Values from experiment

As measured, KBr (infrared optical material) is found to have a refractive index of 1.52. As measured, Ca5(PO4)3F (at 589 nm, apatite, greatest principal value) is found to have a refractive index of 1.64. Al (at 492 nm, measured in vacuum) was studied experimentally, and its refractive index equals 0.68. As measured, NaCaAlF6(H2O) (at 589 nm, thomsenolite, single listed value) is found to have a refractive index of 1.414. As measured, LiIO3 (at 2000 nm, hexagonal, along c, 298 K) is found to have a refractive index of 1.7062. Sb2O3 (powder, filler pigment) was studied experimentally, and its refractive index equals 2.15. As measured, Y3Al5O12 (Ia-3d, garnet, laser-doped) is found to have a refractive index of 1.82. As measured, CaSO4 (at 589 nm, γ-anhydrite (soluble anhydrite, anhydrite III), hexagonal, varies with preparation, along c) is found to have a refractive index of 1.56. As measured, AgF (at 589 nm) is found to have a refractive index of 1.8. As measured, GaAs (at 619.9 nm, pseudo-optical function, no overlayer correction) is found to have a refractive index of 3.878. Fe3O4 (magnetite, visible) was studied experimentally, and its refractive index equals 2.42. As measured, Sr0.75Ba0.25Nb2O6 (at 633 nm, along c) is found to have a refractive index of 2.3. (NH4)2CuCl4(H2O)2 (at 589 nm, along c) was studied experimentally, and its refractive index equals 1.641. As (at 589 nm) was studied experimentally, and its refractive index equals 3.54. As measured, K2Pt(NO2)2Cl4 (isomer with NO2 trans to Cl, greatest principal value) is found to have a refractive index of 1.835. H6K3Al5(PO4)8(H2O)13 (at 589 nm, francoanellite, along c) was studied experimentally, and its refractive index equals 1.515. (CaO)4(Al2O3)(H2O)7 (at 589 nm, along c) was studied experimentally, and its refractive index equals 1.544. ZnSiAs2 (at 10000 nm, along c, 298 K) was studied experimentally, and its refractive index equals 3.2074. As measured, Ge (mean over 2.0-12 um) is found to have a refractive index of 4. CaB3O4(OH)3(H2O) (at 589 nm, colemanite, anisotropic crystal) was studied experimentally, and its refractive index equals 1.59. HAl(UO2)4(PO4)4(H2O)16 (at 589 nm, sabugalite, tetragonal, single value) was studied experimentally, and its refractive index equals 1.582. As measured, BeAl2O4 (Pnma, at 589 nm, chrysoberyl, alexandrite variety, Cr-bearing, least principal value) is found to have a refractive index of 1.746. As measured, K3Cr(CN)6 (at 589 nm, greatest principal value, 298 K) is found to have a refractive index of 1.5373. As measured, K2Rh2(NH3)4(NO2)8(H2O) (at 589 nm, least principal value) is found to have a refractive index of 1.612. K2ZrF6 (monoclinic, greatest principal value) was studied experimentally, and its refractive index equals 1.466. CdS (at 600 nm, along c, 293 K) was studied experimentally, and its refractive index equals 2.511. As measured, K(AlSi3O8) (at 589 nm, orthoclase, single value) is found to have a refractive index of 1.52. As measured, KI (at 29000 nm) is found to have a refractive index of 1.557. Al2O3 (at 830 nm, sapphire) was studied experimentally, and its refractive index equals 1.76. As measured, Bi(BO2)3 (at 589 nm, least principal value) is found to have a refractive index of 1.7806. As measured, Y4Al2O9 (film, sputtered film, middle of transparent range) is found to have a refractive index of 1.76. Al2O3 (at 1064 nm, Cr-doped (ruby)) was studied experimentally, and its refractive index equals 1.76.